{"formula": "EuBr3", "source": "lab-measured", "formation enthalpy [kJ/mol]": -799}
{"formula": "As2O3", "source": "lab-measured", "formation enthalpy [kJ/mol]": -655.7}
{"formula": "Ag5Cd8 (298 K)", "source": "lab-measured", "formation enthalpy [kJ/mol]": -76.1}
{"formula": "Na2Si2O5 (monoclinic, 298 K)", "source": "lab-measured", "formation enthalpy [kJ/mol]": -2473.6}
{"formula": "KAlSiO4 (kaliophilite, 298.15 K)", "source": "lab-measured", "formation enthalpy [kJ/mol]": -2121.9}
{"formula": "HfO2 (298 K)", "source": "lab-measured", "formation enthalpy [kJ/mol]": -1120}
{"formula": "UB4 (298 K)", "source": "lab-measured", "formation enthalpy [kJ/mol]": -245.6}
{"formula": "Se2O5 (298.15 K)", "source": "lab-measured", "formation enthalpy [kJ/mol]": -414.6}
{"formula": "AlBr3 (monoclinic, 298 K)", "source": "lab-measured", "formation enthalpy [kJ/mol]": -511.3}
{"formula": "Ca(ClO3)2 (298 K)", "source": "lab-measured", "formation enthalpy [kJ/mol]": -757}
{"formula": "V2O5 (298 K)", "source": "lab-measured", "formation enthalpy [kJ/mol]": -1550.2}
{"formula": "TiBr4 (cubic)", "source": "lab-measured", "formation enthalpy [kJ/mol]": -619}
{"formula": "BN (P63/mmc, hexagonal, 300 K)", "source": "lab-measured", "formation enthalpy [kJ/mol]": -252.3}
{"formula": "AgSnSe2 (298 K)", "source": "lab-measured", "formation enthalpy [kJ/mol]": -124.9}
{"formula": "Ni(OH)2 (298 K)", "source": "lab-measured", "formation enthalpy [kJ/mol]": -528.1}
{"formula": "AlO(OH) (Cmcm, boehmite, 298.15 K)", "source": "lab-measured", "formation enthalpy [kJ/mol]": -985.3}
{"formula": "ThO2", "source": "lab-measured", "formation enthalpy [kJ/mol]": -1227.2}
{"formula": "V2O3 (298 K)", "source": "lab-measured", "formation enthalpy [kJ/mol]": -1230}
{"formula": "Fe0.95O (298 K)", "source": "lab-measured", "formation enthalpy [kJ/mol]": -267}
{"formula": "BN (F-43m, cubic (c-BN), 298 K)", "source": "lab-measured", "formation enthalpy [kJ/mol]": -266.1}
{"formula": "KAl3Si3O10(OH)2 (muscovite)", "source": "lab-measured", "formation enthalpy [kJ/mol]": -5990}
{"formula": "Co(OH)3 (298 K)", "source": "lab-measured", "formation enthalpy [kJ/mol]": -716.7}
{"formula": "PbO (red, 298 K)", "source": "lab-measured", "formation enthalpy [kJ/mol]": -218.4}
{"formula": "Na4V2O7 (hexagonal)", "source": "lab-measured", "formation enthalpy [kJ/mol]": -2917}